{"formula": "V5Si3 (tetragonal, approximate)", "source": "measured", "microindentation hardness [kgf/mm²]": 1400}
{"formula": "Ni0.4Ag0.6 (film, electrodeposited, supersaturated solid solution)", "source": "measured", "microindentation hardness [kgf/mm²]": 250}
{"formula": "Si (as cast, 293 K)", "source": "measured", "microindentation hardness [kgf/mm²]": 1100}
{"formula": "TiN0.83 (load 100 g)", "source": "measured", "microindentation hardness [kgf/mm²]": 1730}